Measured properties

[experimental] VI2 (P-3m1, CdI2 type, from high-temperature susceptibility): Curie-Weiss temperature = -143 K
[experimental] EuS: Curie-Weiss temperature = 18 K
[experimental] MnAs0.5Sb0.5: Curie-Weiss temperature = 458 K
[experimental] PuCl3 (P63/m, LaCl3 type): Curie-Weiss temperature = -7 K
[experimental] TbP (fit above 8 K): Curie-Weiss temperature = 1 K
[experimental] Bi1.6Fe0.35Ti2O7 (Fd-3m, pyrochlore, oxygen-deficient, O7-δ): Curie-Weiss temperature = -51 K
[experimental] CoS (P63/mmc): Curie-Weiss temperature = -632 K
[experimental] CoCl2 (fit above 400 K): Curie-Weiss temperature = -48 K
[experimental] CaFeF5 (powder): Curie-Weiss temperature = -202 K
[experimental] CrCl3 (210 to 690 K): Curie-Weiss temperature = 24 K
[experimental] FeO (f.c.c.): Curie-Weiss temperature = -570 K
[experimental] Ce2NiB10 (Pbam): Curie-Weiss temperature = -34 K
[experimental] ErFe5Al7 (I4/mmm, ThMn12 type): Curie-Weiss temperature = 192 K
[experimental] Er (polycrystalline or average): Curie-Weiss temperature = 42.2 K
[experimental] NdAlO3 (powder, Curie-Weiss fit 325-550 K): Curie-Weiss temperature = -132 K
[experimental] Zn77Sc16Fe7 (icosahedral quasicrystal): Curie-Weiss temperature = 6.5 K
[experimental] CoRh2S4 (Fd-3m, spinel, Curie-Weiss range 450-800 K): Curie-Weiss temperature = -400 K
[experimental] BiCr0.9Ga0.1O3 (C2/c, fit 250-400 K): Curie-Weiss temperature = -282 K
[experimental] GdBi (Fm-3m, NaCl type): Curie-Weiss temperature = -65 K
[experimental] DyNi2B2C (along c): Curie-Weiss temperature = -82 K
[experimental] YBaCo4O7 (P31c, trigonal, approximate; Curie-Weiss fit above 313 K, oxygen-stoichiometric): Curie-Weiss temperature = -500 K
[experimental] MnCl2 (2 to 800 K): Curie-Weiss temperature = 3 K
[experimental] Co0.2Zn0.8Al2O4 (Fd-3m, spinel, different preparation conditions): Curie-Weiss temperature = 6 K
[experimental] Pd2MnAl (B2): Curie-Weiss temperature = -215 K